In the laboratory, BaO (at 248 and 333 K, 600 MHz) shows a static permittivity of 34.